Experimental results

compound	microindentation hardness (measured) [kgf/mm²]
Cd (projected-area hardness from both Knoop diagonals, 0.98 N load, high-purity metal)	23.1